Q: What unit cell has been measured for Y2Mo3O12 (powder, orthorhombic, 413 K)?
A: a = 13.873 Å, b = 9.925 Å, c = 10.003 Å.

Q: What unit cell has been measured for SrOs4Sb12 (Im-3, filled skutterudite)?
A: a = 9.331 Å.

Q: What unit cell has been measured for Ag2Pb2Pd9S4 (panskyite, natural mineral)?
A: a = 7.98 Å, c = 9.14 Å.

Q: What unit cell has been measured for LaPtSi (I41md, LaPtSi type)?
A: a = 4.249 Å.

Q: What unit cell has been measured for YFe6Sn6 (P6/mmm, YCo6Ge6 type)?
A: a = 5.382 Å, c = 4.441 Å.

Q: What unit cell has been measured for Ba6TiNb4O18 (R-3m, powder, 18L)?
A: a = 5.785 Å, c = 42.489 Å.

Task: give the experimental result for TmBa2Cu3O7 (nominal O7).
Answer: unit cell b = 3.86 Å

Q: What unit cell has been measured for Ni (Fm-3m, ccp)?
A: a = 3.514 Å.

Q: What unit cell has been measured for La1.7Pb0.3CuO4 (tetragonal, nominal O4, 298 K)?
A: a = 3.792 Å, c = 13.158 Å.

Q: What unit cell has been measured for Mg24Lu5 (I-43m, αMn type)?
A: a = 11.185 Å.

Task: give the experimental result for LiEu3O4.
Answer: unit cell a = 11.535 Å, b = 3.48 Å, c = 11.565 Å

Q: What unit cell has been measured for Np (P4212, β, high-temperature phase, above 280 C)?
A: a = 4.883 Å, c = 3.389 Å.

Task: give the experimental result for RuAsSe (arsenopyrite type, 298 K).
Answer: unit cell a = 6.08 Å

Q: What unit cell has been measured for Ba(Mg0.5U0.5)O3 (perovskite, (NH4)3FeF6 type)?
A: a = 8.381 Å.

Task: give the experimental result for Cu6Si6O18(H2O)6 (dioptase).
Answer: unit cell a = 14.61 Å, c = 7.8 Å

Task: give the experimental result for NH4B5O6(OH)4 (larderellite).
Answer: unit cell a = 11.63 Å

Q: What unit cell has been measured for NiFe2O4 (Fd-3m, spinel, synthetic)?
A: a = 8.339 Å.

Task: give the experimental result for Y(PO3)3 (monoclinic C-form, Ic setting).
Answer: unit cell a = 11.263 Å, b = 19.93 Å, c = 10.033 Å

Q: What unit cell has been measured for SmBN2 (monoclinic)?
A: a = 6.897 Å, b = 11.928 Å, c = 5.783 Å.

Task: give the experimental result for BaFe0.1Ru0.9O3 (P63/mmc).
Answer: unit cell a = 5.734 Å, c = 9.51 Å

Task: give the experimental result for Mn3O4 (I41/amd, tetragonal spinel).
Answer: unit cell c = 9.4 Å

Q: What unit cell has been measured for AgPb2.40As2Sb3Mn1.60S12 (menchettiite)?
A: a = 19.233 Å, b = 12.633 Å, c = 8.476 Å.

Q: What unit cell has been measured for In0.205Al0.795N?
A: a = 3.196 Å, c = 5.138 Å.

Task: give the experimental result for Ga2Mg5 (Ga2Mg5 type).
Answer: unit cell b = 7.02 Å